Experimental results

SnI4 was studied experimentally, and its melting point equals 143.4 °C.
Ba6Nb2O11 was studied experimentally, and its melting point equals 1927 °C.